Laboratory data

Al2O3 (ceramic, sintered) by measurement -> linear thermal expansion coefficient 8.1 10⁻⁶/K
Cu (polycrystal, annealed, 99.9% pure) by measurement -> linear thermal expansion coefficient 16.7 10⁻⁶/K
Zr (polycrystal, α, random orientation, linear term of polynomial, at 0 C, 273 K) by measurement -> linear thermal expansion coefficient 6.499 10⁻⁶/K
LiF (893 K) by measurement -> linear thermal expansion coefficient 61 10⁻⁶/K
Sb2O3 (313 K) by measurement -> linear thermal expansion coefficient 19.63 10⁻⁶/K
Ni (298 to 373 K) by measurement -> linear thermal expansion coefficient 13.2 10⁻⁶/K
CaF2 (293 K) by measurement -> linear thermal expansion coefficient 20 10⁻⁶/K
Er2W3O12 (orthorhombic, along a, 473 to 1073 K) by measurement -> linear thermal expansion coefficient -10.14 10⁻⁶/K
LiAlSiO4 (β-eucryptite, 298 to 623 K) by measurement -> linear thermal expansion coefficient -6.5 10⁻⁶/K
SiO2 (quartz, mean across the alpha-beta transition, 293 to 873 K) by measurement -> linear thermal expansion coefficient 23.7 10⁻⁶/K
SiC (ceramic, 97% dense, 293 to 1673 K) by measurement -> linear thermal expansion coefficient 4.9 10⁻⁶/K
Co (P63/mmc, hcp) by measurement -> linear thermal expansion coefficient 12.2 10⁻⁶/K
Al2SiO5 (kyanite, natural sample, along c, 298 to 1073 K) by measurement -> linear thermal expansion coefficient 10.61 10⁻⁶/K
Tl2Ba2CuO6 (orthorhombic Tl-2201, above room temperature in helium; oxygen content 6+delta, along b) by measurement -> linear thermal expansion coefficient 12.5 10⁻⁶/K
ThO2 (average lattice expansion, 293 to 1473 K) by measurement -> linear thermal expansion coefficient 9.58 10⁻⁶/K
SiC (ceramic, pressureless sintered, 0% open porosity, 293 to 1273 K) by measurement -> linear thermal expansion coefficient 4.1 10⁻⁶/K